Values from experiment

compound, source, diffusion prefactor D0 [cm²/s]
"Ti0.88Al0.12 (β, chemical diffusion, for Al, 1256 to 1523 K)", measured, 9e-05
"Au0.51Cd0.49 (198Au tracer, for Au, 713 to 823 K)", measured, 0.61
"Zr (for V, 1143 to 1473 K)", measured, 0.00759
"GaP (for Mg, 973 to 1323 K)", measured, 5e-05
"Zr (polycrystal, β, for Cr)", measured, 0.0385
"Ti (polycrystal, β, high-activation-energy term of two-exponential fit, for Mo, 1173 to 1923 K)", measured, 3.6
"Cu2O (in 0.1 torr oxygen, for Cu)", measured, 0.0436
"Si (for Ge, 1149 to 1661 K)", measured, 103000
"Se (for Tl, 490 K)", measured, 1.4e-06
"Ta (polycrystal, for Mo, 2023 to 2493 K)", measured, 0.0018
"Fe (γ, approximate value, for Mn)", measured, 0.57
"Th (Fm-3m, α (fcc), for C)", measured, 0.027